Values from experiment

Measurements on Ca0.5Hf2(PO4)3 (powder, NZP type, along a, 298 to 1273 K) yield a linear thermal expansion coefficient of -3.29 10⁻⁶/K.

By experiment, one obtains for Gd2O3 (approximate, one value for several rare-earth oxides, 298 to 933 K) a linear thermal expansion coefficient of 8.1 10⁻⁶/K.

By experiment, one obtains for Ag (fcc, 300 K) a linear thermal expansion coefficient of 19.51 10⁻⁶/K.

By experiment, one obtains for Cu (200 K) a linear thermal expansion coefficient of 15 10⁻⁶/K.

Measurements on Ti3Si0.25Ge0.75C2 (along c) yield a linear thermal expansion coefficient of 11.1 10⁻⁶/K.

Measurements on Cu (170 to 273 K) yield a linear thermal expansion coefficient of 15.35 10⁻⁶/K.

By experiment, one obtains for Zr (hcp) a linear thermal expansion coefficient of 5.7 10⁻⁶/K.

Measurements on GaAs (50 to 873 K) yield a linear thermal expansion coefficient of 5.8 10⁻⁶/K.

Measurements on LaNb0.7Sb0.3O4 (I41/a, scheelite, in dry Ar, 298 to 1273 K) yield a linear thermal expansion coefficient of 8.1 10⁻⁶/K.

By experiment, one obtains for Fe2SiO4 (fayalite, along b) a linear thermal expansion coefficient of 9.5 10⁻⁶/K.

Measurements on Mo2B (tetragonal) yield a linear thermal expansion coefficient of 7.74 10⁻⁶/K.

Measurements on SiO2 (hexagonal) yield a linear thermal expansion coefficient of 12.1 10⁻⁶/K.

Measurements on PrBaCoCuO5 (P4/mmm, tetragonal double perovskite, mean; oxygen content 5+delta, includes lattice oxygen loss on heating, 298 to 1173 K) yield a linear thermal expansion coefficient of 17.4 10⁻⁶/K.

By experiment, one obtains for Si3N4 (ceramic, sintered, 293 to 1273 K) a linear thermal expansion coefficient of 3.2 10⁻⁶/K.

By experiment, one obtains for CaAl12O19 a linear thermal expansion coefficient of 8 10⁻⁶/K.

By experiment, one obtains for Fe (519 K) a linear thermal expansion coefficient of 14.01 10⁻⁶/K.

By experiment, one obtains for GdVO4 (doped with 1.2 at.% Nd, along c) a linear thermal expansion coefficient of 7.3 10⁻⁶/K.

By experiment, one obtains for GaP (F-43m, zincblende, average) a linear thermal expansion coefficient of 5.78 10⁻⁶/K.

Measurements on Os (hcp) yield a linear thermal expansion coefficient of 4.68 10⁻⁶/K.

Measurements on Sm0.4Sr0.6Co0.8Fe0.2O3 (perovskite, 373 to 973 K) yield a linear thermal expansion coefficient of 19.3 10⁻⁶/K.

By experiment, one obtains for YB4 (P4/mbm, UB4 type, mean from 298 K to 773-973 K, in the basal plane) a linear thermal expansion coefficient of 7.6 10⁻⁶/K.

By experiment, one obtains for SiC (ceramic, α, sintered, 298 to 473 K) a linear thermal expansion coefficient of 2.97 10⁻⁶/K.

By experiment, one obtains for Na2Zr2SiP2O12 (NaSICON, along c, 298 to 1273 K) a linear thermal expansion coefficient of 20.88 10⁻⁶/K.

By experiment, one obtains for Au (fcc, 298 K) a linear thermal expansion coefficient of 14 10⁻⁶/K.